Experimental results

BaSO4 (Pnma, baryte, specific gravity of mineral) by measurement -> density 4.48 g/cm³
K3Sb (P63/mmc, hexagonal, Na3As type) by measurement -> density 2.36 g/cm³
YAl3(BO3)4 by measurement -> density 3.7 g/cm³
RbBr (300 K) by measurement -> density 3.359 g/cm³
TiO2 by measurement -> density 4.3 g/cm³
Na4P2O7(H2O)10 by measurement -> density 1.824 g/cm³
Mo2BC (Cmcm, from unit cell) by measurement -> density 8.74 g/cm³
PuSiO4 (α, tetragonal) by measurement -> density 7.366 g/cm³
CsZnTmTe3 (calculated from X-ray cell, 153 K) by measurement -> density 5.955 g/cm³
Mg6Al2CO3(OH)16(H2O)4 (manasseite) by measurement -> density 2 g/cm³
ZnS (standard grade) by measurement -> density 4.09 g/cm³
ThSiO4 (P21/c, huttonite (monazite group), calculated from X-ray cell) by measurement -> density 7.18 g/cm³
Bi2Te3 (tellurobismuthite, natural mineral, Dahlonega) by measurement -> density 7.642 g/cm³
Ca(IO3)2(H2O) (P21/c, brüggenite, calculated from X-ray cell) by measurement -> density 4.267 g/cm³
CaCO3 (R-3c, calcite, specific gravity relative to water) by measurement -> density 2.7 g/cm³
CaSO4(H2O)2 (gypsum, specific gravity of natural mineral) by measurement -> density 2.32 g/cm³
CsZnDySe3 (orthorhombic, X-ray density from lattice parameters, 153 K) by measurement -> density 5.59 g/cm³
NaAl11O17 (β-alumina) by measurement -> density 3.23 g/cm³
Sn (white tin (β, body-centred tetragonal)) by measurement -> density 7.3 g/cm³
Pb4Sb2S7 (meneghinite, natural mineral, from specific gravity) by measurement -> density 6.36 g/cm³
TlHgAsS3 (christite) by measurement -> density 6.37 g/cm³
Ni2SiO4 (Fd-3m, spinel) by measurement -> density 5.35 g/cm³
SiO2 (tridymite) by measurement -> density 2.264 g/cm³
Na(UO2)(AsO4)(H2O)3.5 (sodium uranospinite) by measurement -> density 3.68 g/cm³
FeS2 (marcasite) by measurement -> density 4.85 g/cm³
MgAl2O4 (Fd-3m, ceramic, spinel) by measurement -> density 3.59 g/cm³
Ni3Pb2S2 (R-3m, shandite, β, X-ray density, 298 K) by measurement -> density 8.867 g/cm³
Rb2ZrSi2O7 by measurement -> density 3.84 g/cm³
Be(OH)2 (298 K) by measurement -> density 1.85 g/cm³
K2CrO4 (Pnma, tarapacaite, synthetic) by measurement -> density 2.74 g/cm³
Gd (Im-3m, β, bcc, phase stable above 1262 C) by measurement -> density 7.8 g/cm³
Sn2P2S6 (monoclinic, first modification) by measurement -> density 3.54 g/cm³